{"formula": "K0.5Na0.5NbO3 (tetragonal to cubic transition, from permittivity)", "source": "experimental", "ferroelectric Curie temperature [°C]": 393}
{"formula": "Pb5Ge3O11", "source": "experimental", "ferroelectric Curie temperature [°C]": 177}